## SrCl2 (ceramic, 99% dense, hot pressed with 3 vol% TiO2, corrected for radiation and TiO2, 1000 K)
Experimental results
thermal conductivity: 0.628 W/(m K)

## B4C (ceramic, hot pressed)
Experimental results
thermal conductivity: 16 W/(m K)

## Hf (P63/mmc, A3, 293 K)
Experimental results
thermal conductivity: 23.8 W/(m K)

## Si (bulk, heavily doped (electrical conductivity 3030.3 S/cm))
Experimental results
thermal conductivity: 87.3 W/(m K)

## BeO (ceramic, 366 K)
Experimental results
thermal conductivity: 180 W/(m K)

## Ir (80 K)
Experimental results
thermal conductivity: 210 W/(m K)

## BeB6 (293 K)
Experimental results
thermal conductivity: 36.4 W/(m K)

## PbS (galena)
Experimental results
thermal conductivity: 2.3 W/(m K)

## CaCO3 (calcite, in the basal plane, 273 K)
Experimental results
thermal conductivity: 4.64 W/(m K)

## W (1300 K)
Experimental results
thermal conductivity: 112.4 W/(m K)

## Cu26.3Nb2Sn5.7S32 (P-43n, polycrystal, colusite, ordered, lattice part, sintered at 873 K, 670 K)
Experimental results
thermal conductivity: 0.76 W/(m K)

## Ni0.78Cr0.22 (composition read as wt%, 293 K)
Experimental results
thermal conductivity: 12.6 W/(m K)

## TiO2 (bulk, approximate, 298 K)
Experimental results
thermal conductivity: 11 W/(m K)

## InSb (n-type, doped thermoelectric material, 773 K)
Experimental results
thermal conductivity: 7.5 W/(m K)

## Bi2Te3 (doped p-type and n-type material, approximate)
Experimental results
thermal conductivity: 1.9 W/(m K)

## SiO2 (amorphous, fused silica, fibre)
Experimental results
thermal conductivity: 1.1 W/(m K)